Reported measurements

| compound | bulk modulus [GPa], measured |
|---|---|
| UO2 (Fm-3m, fluorite, adiabatic, from elastic constants, temperature approximate, 1200 K) | 186 |
| NaF (villiaumite, isothermal) | 45.6 |
| V3Ge | 168 |
| KF (Fm-3m, NaCl type, mean cation polyhedral modulus, equals crystal's by symmetry) | 29.3 |
| Cu (fcc) | 142.03 |
| C2N2(CH2) (nanoplatelets, compressed up to 30 GPa) | 258 |
| Na0.62WO3 (cubic, adiabatic, from measured single-crystal constants, 508 K) | 219 |
| Fe2SiO4 (Pnma, olivine, isothermal, Hill average of single-crystal constants, 298 K) | 136.57 |
| KCl (adiabatic, 373 K) | 17.73 |
| Li (0 K) | 12.6 |
| BaTiO3 | 162 |
| Ti2AlN (MAX phase) | 169 |
| CuInSe2 | 75 |
| Mn3Al2(SiO4)3 (spessartine, from measured single-crystal elastic constants) | 172.3 |
| NiI2 (Birch-Murnaghan fit, 300 K) | 27.7 |
| KAlSi3O8 (hollandite-I (liebermannite), equation-of-state fit, K' = 4, 298 K) | 201.4 |
| LiBr | 23.5 |
| Fe3O4 (Fd-3m, powder, spinel, isothermal, 2nd-order Birch-Murnaghan fit, K'=4 fixed, 900 K) | 151 |
| CaF2 (cubic, from single-crystal elastic constants, 220 K) | 92.3 |
| MgSiO3 (Pbca, enstatite (orthorhombic pyroxene), adiabatic, 298 K) | 107.8 |
| CdI2 (P-3m1, CdI2 type, isothermal, Hill average from single-crystal constants, 298 K) | 18.04 |
| Pb(Zn0.3333Nb0.6667)0.92Ti0.08O3 (Hill average from multidomain crystal constants, tentative data) | 102 |
| SiO2 (P41212, α-cristobalite (cristobalite I)) | 11.5 |
| Al4C3 | 233 |
| KCl (0 K) | 19.7 |
| BaO2 | 105 |
| ZnSe (F-43m, zincblende, low-temperature limit) | 64.7 |
| Fe2SiO4 (fayalite) | 134 |
| SiO2 (C2/c, coesite, 298 K) | 96.9 |
| SiO2 (P42/mnm, stishovite) | 314 |
| Nb (bcc) | 180 |
| Ca3Cr2(SiO4)3 (uvarovite) | 165.2 |